Measured properties

[measured] H2SO4(H2O) (mean over range, 195 to 273 K): volume thermal expansion coefficient = 120 10⁻⁶/K